Li2In2GeS6 ($E_g$ = 3.45 eV) is a wide-gap material.

Na2ZnGe2S6 ($E_g$ = 3.25 eV) is a wide-gap material.